Values from experiment

Q: What zone-centre TO phonon has been measured for InAs?
A: 27.4 meV.

Task: give the experimental result for ZnSe (300 K).
Answer: zone-centre TO phonon 26 meV

Task: give the experimental result for GaAs0.07Sb0.93 (polycrystal, 298 K).
Answer: zone-centre TO phonon 29.5 meV

Q: What zone-centre TO phonon has been measured for AlAs?
A: 44.2 meV.

Task: give the experimental result for Si.
Answer: zone-centre TO phonon 63.8 meV

Q: What zone-centre TO phonon has been measured for GaAs0.55Sb0.45 (film, 77 K)?
A: 32 meV.

Task: give the experimental result for Si (Fd-3m, diamond, zone-centre optic phonon, LO and TO degenerate, 298 K).
Answer: zone-centre TO phonon 64.1 meV

Task: give the experimental result for C (Fd-3m, diamond, first-order Raman line, type IIa).
Answer: zone-centre TO phonon 165 meV

Task: give the experimental result for GaAs0.93Sb0.07 (polycrystal, 298 K).
Answer: zone-centre TO phonon 33.2 meV

Q: What zone-centre TO phonon has been measured for AlP (F-43m, zincblende, 300 K)?
A: 54.62 meV.

Q: What zone-centre TO phonon has been measured for InSb (F-43m, zincblende)?
A: 22.8 meV.

Task: give the experimental result for NaCl (300 K).
Answer: zone-centre TO phonon 21.1 meV

Task: give the experimental result for InP (F-43m, zincblende).
Answer: zone-centre TO phonon 37 meV

Q: What zone-centre TO phonon has been measured for Ga0.62Al0.38As (AlAs-like mode, 300 K)?
A: 44.15 meV.

Task: give the experimental result for InAs0.2Sb0.8 (polycrystal, TO1 of two modes, 300 K).
Answer: zone-centre TO phonon 25.8 meV

Task: give the experimental result for PbTe.
Answer: zone-centre TO phonon 3.9 meV